Values from experiment

TiO2 (P42/mnm, rutile, in the basal plane) by measurement -> band gap 3.04 eV
ZnTe (direct, reflectivity, 300 K) by measurement -> band gap 2.35 eV